Measured properties

Dy (P63/mmc, α hcp, 297 K) | measured | volume thermal expansion coefficient 29.8 10⁻⁶/K
Mg2SiO4 (γ, 298 K) | measured | volume thermal expansion coefficient 19 10⁻⁶/K